composition & method & piezoelectric coefficient d22 [pC/N] \\
\hline
LiNbO3 & experiment & 21 \\